By experiment, one obtains for Fe (Fm-3m, γ, A1, for Fe) an activation energy of diffusion of 269 kJ/mol.

By experiment, one obtains for Ta (for Ta) an activation energy of diffusion of 413 kJ/mol.

By experiment, one obtains for U (polycrystal, γ, for Ni, 1059 to 1313 K) an activation energy of diffusion of 65.57 kJ/mol.

Measurements on Pb (for Ag, 398 to 598 K) yield an activation energy of diffusion of 60.5 kJ/mol.

Measurements on Fe (fcc, for C) yield an activation energy of diffusion of 147.8 kJ/mol.

Measurements on Fe2O3 (R-3c, hematite, intrinsic, volume diffusion, for Fe) yield an activation energy of diffusion of 444 kJ/mol.

By experiment, one obtains for Cu (for Ge, 975 to 1289 K) an activation energy of diffusion of 187.4 kJ/mol.

Measurements on V (for V, 1323 to 1823 K) yield an activation energy of diffusion of 331.9 kJ/mol.

By experiment, one obtains for RbI (above 610 K, for Kr) an activation energy of diffusion of 29.4 kJ/mol.

By experiment, one obtains for Cu0.71Sb0.29 (polycrystal, β, for Cu, 793 to 903 K) an activation energy of diffusion of 24.3 kJ/mol.

Measurements on Fe (δ, for Co, 1669 to 1775 K) yield an activation energy of diffusion of 256 kJ/mol.

Measurements on Fe (α, volume self-diffusion, for Fe) yield an activation energy of diffusion of 251 kJ/mol.

Measurements on Mg (for La, 813 to 871 K) yield an activation energy of diffusion of 102.2 kJ/mol.

Measurements on Ti (interstitial O with impurities present, Ti-2 at.% O, for O, 723 K) yield an activation energy of diffusion of 200.8 kJ/mol.

By experiment, one obtains for Al (for Na, 463 to 543 K) an activation energy of diffusion of 98.4 kJ/mol.

By experiment, one obtains for Fe (ferrite (α, bcc), paramagnetic state, for Fe) an activation energy of diffusion of 240 kJ/mol.

Measurements on La2NiO4 (B-site grain bulk diffusion, approximate, oxygen-excess, for Cu) yield an activation energy of diffusion of 450 kJ/mol.

By experiment, one obtains for Fe (γ, interstitial diffusion, for N) an activation energy of diffusion of 146 kJ/mol.

Measurements on Zr (Im-3m, polycrystal, β, for Co, 1193 to 1741 K) yield an activation energy of diffusion of 92 kJ/mol.

Measurements on Mo (polycrystal, for V, 1803 to 1998 K) yield an activation energy of diffusion of 473.1 kJ/mol.

By experiment, one obtains for Ti3Al (P63/mmc, D0_19, for Ni) an activation energy of diffusion of 195 kJ/mol.

Measurements on Pd (low hydrogen concentration, for H, 223 to 873 K) yield an activation energy of diffusion of 22.2 kJ/mol.

Measurements on Cu (self-diffusion, for Cu) yield an activation energy of diffusion of 197 kJ/mol.

Measurements on Fe (Fm-3m, γ, fcc, for Fe) yield an activation energy of diffusion of 283.9 kJ/mol.

Measurements on Fe2O3 (R-3c, α-alumina structure, for O) yield an activation energy of diffusion of 326 kJ/mol.

Measurements on U (polycrystal, γ, for Mn, 1060 to 1212 K) yield an activation energy of diffusion of 58.1 kJ/mol.

Measurements on Al (for Mg, 667 to 928 K) yield an activation energy of diffusion of 130.42 kJ/mol.

By experiment, one obtains for Ni (for Sn, 1242 to 1642 K) an activation energy of diffusion of 267.2 kJ/mol.

By experiment, one obtains for V (interstitial O, relaxation peak at 0.55 Hz, for O, 447 K) an activation energy of diffusion of 122.6 kJ/mol.

By experiment, one obtains for Fe (Im-3m, bcc, for Fe) an activation energy of diffusion of 250.58 kJ/mol.

By experiment, one obtains for Ce0.9Y0.1O1.95 (Fm-3m, fluorite, for O) an activation energy of diffusion of 80 kJ/mol.

Measurements on Ni (Fm-3m, fcc, for Ni) yield an activation energy of diffusion of 281 kJ/mol.